| composition | formation enthalpy [kJ/mol], experimental |
|---|---|
| FeO (Fm-3m, wüstite, actual composition about Fe0.95O, 298.15 K) | -272 |
| YI3 (hexagonal, 298 K) | -617 |
| Na3AlF6 (II) | -3310 |
| ZrN (298 K) | -342 |
| Sb2O4 (orthorhombic) | -908 |
| LaNi4Mn (P6/mmm, CaCu5 type, 298 K) | -134 |
| Ag2CdSnS4 (298 K) | -383 |
| CuS (298 K) | -53 |
| Hg(NO3)2(H2O)0.5 (298 K) | -389 |
| ScF3 (hexagonal, 298 K) | -1650 |
| NaClO4 (298 K) | -383 |
| Cr3C2 (298 K) | -81 |
| Li2S (cubic, 298 K) | -447 |
| Cu9TlTe5 (298 K) | -254 |
| CaS (298 K) | -460 |
| ZnCr2O4 (298 K) | -1550 |
| CaTiO3 (perovskite, 298 K) | -1660 |
| Cu2O (298 K) | -167 |
| NiTi (298 K) | -67 |
| NH4Cl (solid, 298 K) | -315 |
| AlF3 (298 K) | -1490 |
| TlSe (α, 298.15 K) | -61 |
| HgS (black, 298 K) | -54 |
| Fe2O3 (298 K) | -821 |
| ZnSO4 (298 K) | -979 |
| ICl3 (298 K) | -88 |
| Cu31Sn8 (δ) | -209 |
| CaSO4 (insoluble anhydrite, 298.15 K) | -1430 |
| Ga2Se3 (α, 298 K) | -409 |
| ZnO (298 K) | -348 |
| (NH4)2CrO4 (298 K) | -1150 |
| CaCl2 (298 K) | -797 |